{"formula": "Cr (at 546 nm)", "source": "measured", "extinction coefficient": 2.66}